composition & method & density [g/cm³] \\
\hline
NiTe1.5 (powder) & experiment & 7.87 \\
Ni2Si (290 K) & experiment & 7.21 \\
KHCO3 (P21/c, kalicinite, calculated from X-ray cell) & experiment & 2.15 \\
YB22C2N (trigonal, calculated from X-ray cell) & experiment & 2.97 \\